Experimental results

When NaCl (300 K) is measured, the zone-centre TO phonon is 165 cm⁻¹.